Reported measurements

In the laboratory, MnZn (β1, CsCl type, preliminary value, 293 K) shows a magnetic anisotropy constant of 0.0032 MJ/m³.
In the laboratory, Dy (axial constant K1, magnitude only, magnetic saturation not achieved, 11 K) shows a magnetic anisotropy constant of 50 MJ/m³.
According to lab measurements, FePd (P4/mmm, film, L1_0, perpendicular anisotropy, on SrTiO3, annealed at 500 C) has a magnetic anisotropy constant of 1.4 MJ/m³.
According to lab measurements, Mg0.50Mn0.51Zn0.42Fe1.57O4 (K1, square-loop ferrite) has a magnetic anisotropy constant of -0.0017 MJ/m³.
In the laboratory, Co (P63/mmc, hcp, approximate magnitude of K1, easy axis c) shows a magnetic anisotropy constant of 0.45 MJ/m³.
According to lab measurements, MnFe2O4 (298 K) has a magnetic anisotropy constant of -0.0028 MJ/m³.
According to lab measurements, BaFe12O19 (P63/mmc, magnetoplumbite) has a magnetic anisotropy constant of 0.32 MJ/m³.
In the laboratory, Ni50.7Mn27.8Ga21.6 (10M martensite) shows a magnetic anisotropy constant of 0.152 MJ/m³.
According to lab measurements, FePt (P4/mmm, L1_0, uniaxial Ku) has a magnetic anisotropy constant of 7 MJ/m³.
In the laboratory, NiFe2O4 (spinel, 4.2 K) shows a magnetic anisotropy constant of -0.012 MJ/m³.
In the laboratory, Ni52.1Mn27.3Ga20.6 (2M martensite, magnitude only, 300 K) shows a magnetic anisotropy constant of 0.203 MJ/m³.
According to lab measurements, MgFe2O4 (Fd-3m, spinel, K1, 298 K) has a magnetic anisotropy constant of -0.0025 MJ/m³.
In the laboratory, BaFe12O19 (magnetoplumbite, uniaxial K1, easy axis c) shows a magnetic anisotropy constant of 0.322 MJ/m³.
In the laboratory, Fe0.25Co0.25Ni0.5 (K1; composition in %, 293 K) shows a magnetic anisotropy constant of 0.0004 MJ/m³.
In the laboratory, Mn0.98Co0.038Fe1.97O4 (200 K) shows a magnetic anisotropy constant of 0.01122 MJ/m³.
According to lab measurements, Co (film, cubic, volume part of fourfold in-plane anisotropy, ultrathin epitaxial (001) films on Cu(001), uncovered, 298 K) has a magnetic anisotropy constant of -0.23 MJ/m³.
In the laboratory, Co0.04Fe1.96O3 (powder, cubic) shows a magnetic anisotropy constant of 0.1 MJ/m³.
According to lab measurements, Ho3Fe5O12 (Ia-3d, garnet, K1, 78 K) has a magnetic anisotropy constant of -0.08 MJ/m³.
According to lab measurements, Fe3O4 (Fd-3m, magnetite, synthetic crystal, 298 K) has a magnetic anisotropy constant of -0.011 MJ/m³.
In the laboratory, MnFe2O4 (spinel, K1, 77 K) shows a magnetic anisotropy constant of -0.0179 MJ/m³.
In the laboratory, CoFe2O4 (spinel, 298 K) shows a magnetic anisotropy constant of 0.26 MJ/m³.
In the laboratory, BaFe18O27 (hexagonal, K1, 77 K) shows a magnetic anisotropy constant of 0.431 MJ/m³.
According to lab measurements, NiFe2O4 (Fd-3m, spinel, 77 K) has a magnetic anisotropy constant of -0.0087 MJ/m³.
In the laboratory, Fe7S8 (C2/c, monoclinic pyrrhotite) shows a magnetic anisotropy constant of 0.32 MJ/m³.